Reported measurements

Experiments find that MoSi2 (I4/mmm, C11b) has a linear thermal expansion coefficient of 8.12 10⁻⁶/K.
Experiment gives La0.8Sr0.2Cr0.95Ru0.05O3 (rounded value, listed for 800 °C under reducing conditions) a linear thermal expansion coefficient of 10 10⁻⁶/K.
Experiment gives La0.99Mg0.01Nb0.99Al0.01O4 (C2/c, monoclinic fergusonite-type, average below the monoclinic-tetragonal transition; slightly oxygen-deficient (O4-delta)) a linear thermal expansion coefficient of 12.9 10⁻⁶/K.
Experiments find that Nb (Im-3m, bcc, 293 K) has a linear thermal expansion coefficient of 7.6 10⁻⁶/K.
Experiment gives Zn (polycrystal, rolled, 273 to 373 K) a linear thermal expansion coefficient of 31 10⁻⁶/K.
Experiment gives MgF2 (along c, 300 K) a linear thermal expansion coefficient of 13.4 10⁻⁶/K.
Experiment gives NiSeO4 (from polynomial fit up to 500 C, along c, 273 K) a linear thermal expansion coefficient of 13.9 10⁻⁶/K.
Experiment gives Sb (in the basal plane, 273 K) a linear thermal expansion coefficient of 8.3 10⁻⁶/K.
Experiments find that CaB6 (cubic) has a linear thermal expansion coefficient of 6.5 10⁻⁶/K.
Experiment gives W (293 K) a linear thermal expansion coefficient of 4.46 10⁻⁶/K.
Experiments find that NiO (293 K) has a linear thermal expansion coefficient of 10.2 10⁻⁶/K.
Experiments find that SiC (whiskers, >98% SiC) has a linear thermal expansion coefficient of 4.8 10⁻⁶/K.
Experiments find that LaB6 (stoichiometric, 1273 K) has a linear thermal expansion coefficient of 8 10⁻⁶/K.
Experiments find that I (83 to 290 K) has a linear thermal expansion coefficient of 84 10⁻⁶/K.
Experiments find that AgBr (cubic) has a linear thermal expansion coefficient of 33.8 10⁻⁶/K.
Experiment gives Al2O3 (R-3c, sapphire, Ti-doped laser crystal) a linear thermal expansion coefficient of 6.7 10⁻⁶/K.